compound & method & density [g/cm³] \\
\hline
Si (fcc lattice, 293 K) & experiment & 2.33 \\
LiCoO2 (layered) & experiment & 5.1 \\
KSb (P21/c) & experiment & 3.52 \\
MnS & experiment & 4.02 \\